Laboratory data

CuAl2 (body-centered tetragonal, microhardness) was studied experimentally, and its Vickers hardness equals 630 kgf/mm².
As measured, FeB is found to have a Vickers hardness of 1600 kgf/mm².